Laboratory data

Researchers measured C6Eu (stage-1 graphite intercalation compound) and found that its Néel temperature is 40 K.
When TbCrO3 (Cr sublattice ordering, approximate) is measured, the Néel temperature is 153 K.
When Ce3PdIn11 (P4/mmm, lower of two successive antiferromagnetic transitions) is measured, the Néel temperature is 1.53 K.
Researchers measured Ho0.323Y0.677 and found that its Néel temperature is 57 K.
When ScMnO3 (P63cm, hexagonal) is measured, the Néel temperature is 129 K.
Researchers measured DyCrO3 (Pnma, Cr sublattice) and found that its Néel temperature is 146 K.
When EuPb3 (in 6.5 kOe field) is measured, the Néel temperature is 20 K.
When CuO (monoclinic) is measured, the Néel temperature is 230 K.
When Nd2CuO4 (T', ordering of Nd sublattice, not Cu) is measured, the Néel temperature is 1.3 K.
Researchers measured CaMn2O4 (marokite) and found that its Néel temperature is 220 K.
When La2CuO4 (undoped) is measured, the Néel temperature is 340 K.
Researchers measured MnN (θ, tetragonally distorted rocksalt, approximate, nitrogen-deficient sample) and found that its Néel temperature is 650 K.